Experimental results

Experiments find that Ti3In2 (P4/mmm, L1_0 (AuCu type), 298 K) has a unit cell of a = 4.2 Å, c = 4.24 Å.
Experiment gives ZrS2 a unit cell of a = 3.67 Å, c = 5.83 Å.
Experiments find that BaZn5 (orthorhombic) has a unit cell of a = 5.37 Å, b = 10.85 Å, c = 8.5 Å.
Experiment gives Th7Se12 (powder, hexagonal) a unit cell of a = 11.57 Å, c = 4.23 Å.